When Xe (solid, from electron ground-state energy V0 relative to vacuum, 40 K) is measured, the electron affinity is 0.46 eV.
Researchers measured MoS2 and found that its electron affinity is 4 eV.
Researchers measured Rb3Sb (film) and found that its electron affinity is 1.2 eV.
When CdTe (approximate value) is measured, the electron affinity is 4.28 eV.